Experimental results

AgCl (91 K) | experimental | static permittivity 10
BaTi4O9 (ceramic, at 1 MHz, 293 K) | experimental | static permittivity 34
Bi4Ti2.975W0.025O12.025 (at 1 kHz, with 0.2 wt% Cr2O3 added) | experimental | static permittivity 178
Bi2ZnB2O7 (Pba2, orthorhombic, component eps33, constant stress, 298 K) | experimental | static permittivity 18
SrTiO3 (film, under dc bias field of 12 kV/cm, 300 nm film on LaAlO3, 40 K) | experimental | static permittivity 1700
BeO | experimental | static permittivity 6.3
KNbO3 (orthorhombic perovskite, mm2, along b) | experimental | static permittivity 1200
ZnS (cubic, 298 K) | experimental | static permittivity 8
Ba6Ti2Nb8O30 (approximate value, in the basal plane, 298 K) | experimental | static permittivity 190
CsBr (Pm-3m, CsCl structure, 350 K) | experimental | static permittivity 6.7
Li2SO4(H2O) (eps33 component, monoclinic crystal) | experimental | static permittivity 5
Sr(Sm0.5Nb0.5)O3 (ceramic, microwave frequency) | experimental | static permittivity 36
AlP (cubic) | experimental | static permittivity 9.6
Ca0.7La0.3Ti0.7Ga0.3O3 (ceramic, at 8 GHz) | experimental | static permittivity 49
RbCl (Fm-3m, B1, at 0.86 MHz, relative to benzene at 20 C) | experimental | static permittivity 5
Ba0.4Sr0.6La4Ti4O15 (ceramic, at microwave frequency) | experimental | static permittivity 45